{"formula": "MgAl2O4 (film, sputtered film, visible range)", "source": "lab-measured", "refractive index": 1.61}